Measured properties

formula, source, melting point [K]
Li3AlF6 (δ), measured, 1058
Mg3(PO4)2, measured, 1630
Tl, measured, 576.2
Se, measured, 490.6